Measured properties

formula, source, activation energy of diffusion [eV]
"W (Im-3m, bcc, second term of two-exponential fit, for W, 1700 to 3400 K)", lab-measured, 6.9
"NaCl (Fm-3m, NaCl type, for Na, 873 to 999 K)", lab-measured, 2
Cu (for Al), lab-measured, 2
"Ta (bcc, low-temperature region, for H)", lab-measured, 0.04
"UO2 (stoichiometric, for O, 823 to 1053 K)", lab-measured, 2.8
"GaAs (for Ag, 700 to 1250 K)", lab-measured, 2.3
"Si (singly negative defect term only, for P)", lab-measured, 4
Fe (for C), lab-measured, 0.87
"Al0.41Ga0.59As (film, intrinsic, As-rich (about 1 atm As), for Ga)", lab-measured, 3.7
"Ni (deuterium-charged, after annealing to reduce D content, for D)", lab-measured, 0.39
"Si (interstitial oxygen, for O)", lab-measured, 2.5
"Re (for N, 1473 to 2273 K)", lab-measured, 1.6
Si (for Li), lab-measured, 0.64
"GaAs (doubly charged vacancy term, scales as (n/ni)^2, value at n = ni, for Ge)", lab-measured, 2.9
"Y (approximate, same along c and a, for H, 590 to 700 K)", lab-measured, 0.6
"GaAs (undoped, self-diffusion, for Ga)", lab-measured, 3.7
"V (Im-3m, bcc, from Snoek relaxation time, dilute interstitial solute, for N)", lab-measured, 1.6
"Mg (P63/mmc, hcp, second of two values listed, for Mg)", lab-measured, 1.4
"Si (for Na, 1103 to 1473 K)", lab-measured, 0.7
Cu (for Cu), lab-measured, 2.1
"PbI2 (for Pb, 528 to 588 K)", lab-measured, 1.3
"Si (intrinsic, for C)", lab-measured, 3.1
"SiO2 (quartz, for O)", lab-measured, 2.4
"Si (from oxygen reorientation (annealing) rate, for O)", lab-measured, 2.6
"Fe3O4 (magnetite, average composition Fe2.993O4, for Fe)", lab-measured, 2.4
"Au (self-diffusion, for Au)", lab-measured, 1.8
"InSb (interstitial diffusion, for Cu, 503 to 763 K)", lab-measured, 0.37
"Si (intrinsic diffusion, for B)", lab-measured, 3.6
"Ge (electronically intrinsic, for Al, 827 to 1178 K)", lab-measured, 3.5
"La1.85Sr0.15CuO4 (tetragonal, for O, along c, 873 to 1173 K)", lab-measured, 1
"Si (neutral vacancy component, for As)", lab-measured, 3.6
"Ge (combined data cover 730-930 C, for Ge)", lab-measured, 3